Task: give the experimental result for Si (amorphous, at 619.9 nm, sensitive to preparation and hydrogen content).
Answer: refractive index 4.2

Q: What refractive index has been measured for Na6Mg(SO4)4 (at 589 nm, vanthoffite, least principal value)?
A: 1.5.

Q: What refractive index has been measured for Y3Al5O12 (YAG)?
A: 1.8.

Task: give the experimental result for Cu (film, at 22.14 nm).
Answer: refractive index 0.96

Q: What refractive index has been measured for HAu(CN)2 (at 589 nm, middle principal value)?
A: 2.

Q: What refractive index has been measured for Al2O3 (R-3c, sapphire, approximate)?
A: 1.7.

Q: What refractive index has been measured for MgF2 (P42/mnm, at 589 nm, sellaite, relative to air, along c)?
A: 1.4.

Task: give the experimental result for Bi (at 1000 nm).
Answer: refractive index 4.5